Experiment gives FeGe (C2/m, monoclinic (CoGe type), 2c site, for Fe, 20 K) a hyperfine field of 120.2 kOe. Experiment gives Co2TiSn (Co site, low temperature, for Co) a hyperfine field of 22.5 kOe.